Laboratory data

Experiments find that Ca2CrO4(IO3)2 (at 589 nm, dietzeite, middle principal value) has a refractive index of 1.842.
Experiments find that Ca0.97Yb0.03F2.03 (Fm-3m, ceramic, at 589 nm, fluorite) has a refractive index of 1.4412.
Experiment gives CaMg0.6Al0.8Si1.6O6 (at 589 nm, clinopyroxene, greatest principal value) a refractive index of 1.714.
Experiments find that AlO(OH) (at 589 nm, I, middle principal value) has a refractive index of 1.722.
Experiment gives InP (F-43m, zincblende, 300 K) a refractive index of 3.4.
Experiments find that K2Ca23Si12O48 (at 589 nm, greatest principal value) has a refractive index of 1.703.
Experiment gives BaB2O4 (R3c, at 404.16 nm, β, in the basal plane) a refractive index of 1.6927.
Experiment gives CaCO3 (at 656 nm, aragonite, greatest principal value) a refractive index of 1.682.